Laboratory data

- ZnO (converted from tabulated e coefficients and stiffnesses): piezoelectric coefficient d33 (measured) 11.7 pC/N
- PbZn0.31Nb0.62Ti0.07O3 (rhombohedral perovskite, poled along [001], along [001]): piezoelectric coefficient d33 (measured) 2455 pC/N
- BaTiO3 (ceramic, low field): piezoelectric coefficient d33 (measured) 190 pC/N
- PbZr0.52Ti0.48O3 (film, maximum under dc bias, after poling at 100 C, substrate-clamped sol-gel film, 1 kHz): piezoelectric coefficient d33 (measured) 130 pC/N
- Na0.25K0.25Bi0.5TiO3 (ceramic, 298 K): piezoelectric coefficient d33 (measured) 150 pC/N
- LiNbO3 (typical value): piezoelectric coefficient d33 (measured) 9.3 pC/N
- BaTiO3 (tetragonal, single-domain, along [001], 298 K): piezoelectric coefficient d33 (measured) 90 pC/N
- K0.5Na0.5NbO3 (ceramic, perovskite): piezoelectric coefficient d33 (measured) 170 pC/N
- Pb(Zn0.33333Nb0.66667)0.92Ti0.08O3 (along [111], 298 K): piezoelectric coefficient d33 (measured) 84 pC/N
- Bi0.71Ba0.29Fe0.71Ti0.29O3 (ceramic, pseudocubic perovskite, 2 wt.% excess Bi2O3 added, mechanically activated): piezoelectric coefficient d33 (measured) 120 pC/N
- La2Ti2O7 (ceramic, perovskite-layered, textured 79%, spark plasma sintered): piezoelectric coefficient d33 (measured) 2.6 pC/N
- Bi0.36Pb0.64Sc0.36Ti0.64O3 (ceramic, perovskite, near morphotropic phase boundary): piezoelectric coefficient d33 (measured) 450 pC/N